Measured properties

compound	linear thermal expansion coefficient (experimental) [10⁻⁶/K]
Cd (298 K)	31